Reported measurements

According to lab measurements, FeAsS (arsenopyrite, monoclinic, specific gravity of mineral) has a density of 6.07 g/cm³.